HfCl4 (sublimes at 317 C) was studied experimentally, and its melting point equals 432 °C.

As measured, Cs2TiCl4 is found to have a melting point of 747 °C.